Experimental results

Task: give the experimental result for Ta (residual resistivity subtracted, 295 K).
Answer: resistivity 13.1 μΩ cm

Task: give the experimental result for Ag0.597Pd0.403 (273 K).
Answer: resistivity 20.9 μΩ cm

Q: What resistivity has been measured for Fe (commercial purity)?
A: 9.709 μΩ cm.

Task: give the experimental result for W (773 K).
Answer: resistivity 18.3 μΩ cm

Q: What resistivity has been measured for Y80Si20 (amorphous, metallic glass, at 4.2 K, 4.2 K)?
A: 505 μΩ cm.

Task: give the experimental result for Au (solid at melting point, 1336 K).
Answer: resistivity 13.7 μΩ cm

Q: What resistivity has been measured for Pt (298 K)?
A: 9.85 μΩ cm.

Q: What resistivity has been measured for Sb (R-3m, α, rhombohedral, 293 K)?
A: 41.7 μΩ cm.